Na (conductivity, high purity, 300 K) by measurement -> resistivity 4.69 μΩ cm